Measured properties

- PbBi4S7 (incongruent): melting point (lab-measured) 736 °C
- CsN3: melting point (lab-measured) 310 °C
- GaSb: melting point (lab-measured) 706 °C
- Zr (commercial purity, approximate): melting point (lab-measured) 1860 °C
- Sc (hexagonal): melting point (lab-measured) 1540 °C
- CsI5: melting point (lab-measured) 73 °C
- TiC (fcc): melting point (lab-measured) 3070 °C
- Sb2Se3 (orthorhombic): melting point (lab-measured) 608 °C
- BeCl2 (α): melting point (lab-measured) 415 °C
- Ni3Si (β3, incongruent (peritectic)): melting point (lab-measured) 1180 °C
- P3N3Cl6 (cyclic trimer): melting point (lab-measured) 114 °C
- U: melting point (lab-measured) 1130 °C